Values from experiment

Researchers measured ZnS (F-43m, zincblende, 300 K) and found that its zone-centre TO phonon is 273 cm⁻¹.
When TlBr (Pm-3m, CsCl type) is measured, the zone-centre TO phonon is 48 cm⁻¹.
When InSb is measured, the zone-centre TO phonon is 180 cm⁻¹.
Researchers measured Ge (table mostly at 300 K) and found that its zone-centre TO phonon is 303 cm⁻¹.
Researchers measured ZnSe (F-43m, zincblende, 300 K) and found that its zone-centre TO phonon is 206 cm⁻¹.
When Ge is measured, the zone-centre TO phonon is 298 cm⁻¹.
When CsF (Fm-3m, film, NaCl structure, 200 K) is measured, the zone-centre TO phonon is 130 cm⁻¹.
Researchers measured CsBr (300 K) and found that its zone-centre TO phonon is 73 cm⁻¹.